| composition | linear thermal expansion coefficient [10⁻⁶/K], measured |
|---|---|
| ZnAl2O4 (spinel, mean value) | 8.7 |
| Zr (P63/mmc, polycrystal, hcp, 293 K) | 5.7 |
| Mn3Al2(SiO4)3 (spessartine, 298 K) | 7.8 |
| SiO2 (amorphous, fused quartz) | 0.54 |